Experimental results

## Co83Ta11Hf6 (amorphous, film)
Lab-measured results
saturation magnetisation: 0.8 T

## Fe73.5Ga26.5 (water-quenched from 1000 C, 298 K)
Lab-measured results
saturation magnetisation: 1.3 T

## Co32Ni55Re6P7 (film, electroless deposited recording film)
Lab-measured results
saturation magnetisation: 0.31 T

## Fe (saturation at 0 K)
Lab-measured results
saturation magnetisation: 2.2 T

## Ni49.2Mn29.6Ga21.9 (NM martensite)
Lab-measured results
saturation magnetisation: 0.56 T

## Sm(Fe0.8Co0.2)11Ti (I4/mmm, ThMn12 type)
Lab-measured results
saturation magnetisation: 1.4 T

## Nd0.2Zr0.8Fe10Si2 (I4/mmm, ThMn12 type, 298 K)
Lab-measured results
saturation magnetisation: 1.1 T

## Ho
Lab-measured results
saturation magnetisation: 3.7 T

## Mn0.54Ga0.46 (P4/mmm, film, L1_0, on Cr (001), 300 K)
Lab-measured results
saturation magnetisation: 0.75 T

## PbFe12O19 (film, M-type hexaferrite, oriented film on MgO (111), alternating target laser ablation)
Lab-measured results
saturation magnetisation: 0.18 T

## Fe2O3 (hematite (α), approximate, weak moment of canted antiferromagnet)
Lab-measured results
saturation magnetisation: 0.0031 T

## Fe0.1Mg0.9O (film, 30 nm thick, inkjet printed, 298 K)
Lab-measured results
saturation magnetisation: 0.0079 T

## FePt (P4/mmm, film, L10, 298 K)
Lab-measured results
saturation magnetisation: 1.3 T

## SrAlFe10.8O19 (P63/mmc, M-type hexaferrite)
Lab-measured results
saturation magnetisation: 0.21 T

## MgFe2O4 (spinel, depends on heat treatment, 298 K)
Lab-measured results
saturation magnetisation: 0.14 T

## Ni (fcc, 0 K)
Lab-measured results
saturation magnetisation: 0.63 T

## Sm0.58Tb0.42FeO3 (orthorhombically distorted perovskite)
Lab-measured results
saturation magnetisation: 0.011 T

## Zr2Co11 (rhombohedral)
Lab-measured results
saturation magnetisation: 0.8 T

## Ni (293 K)
Lab-measured results
saturation magnetisation: 0.62 T

## Fe (290 K)
Lab-measured results
saturation magnetisation: 2.1 T

## Sm(Fe0.7Co0.3)11Ti (I4/mmm, ThMn12 type)
Lab-measured results
saturation magnetisation: 1.5 T

## Sm1.6Er0.4Co15Mn2 (from emu/g using estimated density, 15 kOe maximum field, 300 K)
Lab-measured results
saturation magnetisation: 1.2 T

## Gd0.56Nb0.44 (amorphous, 4.2 K)
Lab-measured results
saturation magnetisation: 1.1 T

## Fe (purified, annealed)
Lab-measured results
saturation magnetisation: 2.1 T